- SiO2 (coesite, B,Al-doped, about 40 ppmw B and 140 ppmw Al, 298 K): unit cell (measured) a = 7.143 Å, b = 12.37 Å, c = 7.179 Å
- MoOCl3(POCl3): unit cell (measured) a = 6.264 Å, b = 13.341 Å, c = 12.089 Å
- CaCu(AsO4)(OH) (conichalcite): unit cell (measured) a = 7.43 Å, b = 9.22 Å, c = 5.86 Å
- GdFe2 (Fd-3m, C15 Laves (MgCu2 type)): unit cell (measured) a = 7.4 Å